## ZnO (P63mc, wurtzite, C exciton)
Lab-measured results
exciton binding energy: 60 meV

## GaAs (free exciton, n=1, approximate)
Lab-measured results
exciton binding energy: 4 meV

## ZnSe
Lab-measured results
exciton binding energy: 22 meV

## MgO (Fm-3m, rocksalt)
Lab-measured results
exciton binding energy: 80 meV